Laboratory data

[measured] Sr8Ga16Ge30 (from framework atomic displacement parameters, diffraction): Debye temperature = 313 K
[measured] Ag (isotropic continuum average, elastic): Debye temperature = 220 K
[measured] Pb (Fm-3m, fcc): Debye temperature = 105 K
[measured] Cu (mostly from very low temperature heat capacity, calorimetric): Debye temperature = 343 K
[measured] ZnTe (zincblende, 300 K): Debye temperature = 204 K
[measured] Au (Fm-3m, fcc): Debye temperature = 162.4 K
[measured] Nd: Debye temperature = 147 K
[measured] Al (from liquid-helium-range heat capacity, calorimetric): Debye temperature = 428 K